Experimental results

KNbO3 (at 1064 nm, orthorhombic, d33) | experimental | second-harmonic coefficient 20.6 pm/V
Ag3AsS3 (d22) | experimental | second-harmonic coefficient 16.6 pm/V
Ba(NO2)2(H2O) (d31) | experimental | second-harmonic coefficient 1.14 pm/V
LiNbO3 (3m, d33, near-stoichiometric (Li/Nb 0.99), fundamental 1064 nm where available) | experimental | second-harmonic coefficient -29 pm/V
La2CaB10O19 (d14, relative to KDP d36 = 0.39 pm/V) | experimental | second-harmonic coefficient 0.64 pm/V
BaB2O4 (at 1060 nm, β, d22) | experimental | second-harmonic coefficient 2.22 pm/V
Se (at 10600 nm, trigonal (point group 32), d11) | experimental | second-harmonic coefficient 97 pm/V
AlN (film, at 1064 nm, d31, absolute value, assuming d33/d31 positive, sputtered film deposited at 600 C) | experimental | second-harmonic coefficient 0.04 pm/V
YCa4O(BO3)3 (d32) | experimental | second-harmonic coefficient 2 pm/V
ZnGeP2 (at 5295.5 nm, d36, measured relative to AgGaSe2) | experimental | second-harmonic coefficient 70 pm/V
CdTe (at 1548 nm, d36) | experimental | second-harmonic coefficient 73 pm/V
CuCl (F-43m, at 10600 nm, zincblende, d14) | experimental | second-harmonic coefficient 4.19 pm/V
LiInS2 (d24, for mid-infrared use) | experimental | second-harmonic coefficient 5.9 pm/V
GaAs (d14, electronic part derived from Raman data) | experimental | second-harmonic coefficient 140 pm/V
Ba2NaNb5O15 (at 1064 nm, d33) | experimental | second-harmonic coefficient -18 pm/V
BiB3O6 (d11) | experimental | second-harmonic coefficient 2.53 pm/V